Experimental results

composition & method & unit cell \\
\hline
ThOTe (P4/nmm, PbFCl type) & experiment & a = 4.12 Å, c = 7.55 Å \\
Cr7S8 (hexagonal) & experiment & a = 3.46 Å, c = 5.76 Å \\